Values from experiment

compound, source, activation energy of diffusion [eV]
"GaAs (F-43m, zincblende, scattered data, for Cr)", measured, 3.4
"Si (intrinsic, low impurity concentration, for Sb)", measured, 3.65
"KI (high-temperature region, for Ar)", measured, 0.3
"Fe2O3 (α, in air, for Fe, 1223 to 1323 K)", measured, 4.35
"Si (neutral vacancy component, intrinsic diffusion, for As)", measured, 3.44
"Ca5(PO4)3F (fluorapatite, high-temperature term of two-term fit, for Ca, along c, 1000 to 1800 K)", measured, 5.64
"Ni (hydrogen-charged, after annealing to reduce H content, for H)", measured, 0.41
"Te (for Te, along c)", measured, 1.75